compound, source, superconducting temperature [K]
SN (polymeric (SN)x), experimental, 0.28
"Tc (P63/mmc, A3)", experimental, 7.8
AlMo6Pd, experimental, 2.1
"Tl0.8LaSrCu1.2O5 (P4/mmm, ceramic, TlBa2CuO5 type, zero resistance, nominal composition)", experimental, 32
"Ta0.335Nb0.335Hf0.11Mo0.11W0.11 (Im-3m, bcc, arc-melted, nominal composition)", experimental, 4.3
TlErSrCaCuO6, experimental, 40
"Bi2Sr2CaCu2O8 (ceramic, Bi-2212, after 200 kGy 3 MeV electron irradiation, minor impurity phases)", experimental, 87
Al (zero field), experimental, 1.19
V0.26Zr0.74 (approximate), experimental, 5.9
PdTe2 (hexagonal), experimental, 1.7
"DyNi2B2C (I4/mmm, LuNi2B2C type)", experimental, 6.4
"Ca0.87Pr0.13Fe2As2 (diamagnetic onset of upper of two transitions, non-bulk superconductivity)", experimental, 47
Er0.01La0.99, experimental, 5.3
"CeOs2 (P63/mmc, C14)", experimental, 1.1
"LiTi2O4 (Fd-3m, spinel)", experimental, 12
Sn (zero field), experimental, 3.74
Hg0.5Pb0.5Ba2Ca4Cu5O12 (tetragonal), experimental, 115
Nb0.75Hf0.25, experimental, 9.4
La1.8Sr0.2CuO4, experimental, 36.2
"MgB2 (polycrystal, onset, sample A, made with excess Mg)", experimental, 38.9
Hg (solid), experimental, 4.14
K3C60, experimental, 18
Fe0.25Ni0.75U6, experimental, 3
Nb, experimental, 9.25
YBa2Cu3O6.65, experimental, 58
"La1.85Sr0.15CuO4 (composition approximate, optimum doping)", experimental, 38
"La (P63/mmc, hcp)", experimental, 4.9
YRh4B4, experimental, 11.34
"SnTa3 (Pm-3n, A15, partially ordered)", experimental, 6.2
RhTe2 (low-temperature form), experimental, 1.51
PbTl2, experimental, 4.1
"FeSe0.5Te0.5 (film, pristine film A on CeO2-buffered SrTiO3, magnetic onset at 2 Oe)", experimental, 16.8